{"formula": "CdS (hexagonal)", "source": "experimental", "piezoelectric coefficient e33 [C/m²]": 0.44}
{"formula": "SiC (α, hexagonal)", "source": "experimental", "piezoelectric coefficient e33 [C/m²]": 0.2}